Cu3TiO4
Band-gap energy: 2.15 eV

Cu2MgSiS4
Band-gap energy: 3.2 eV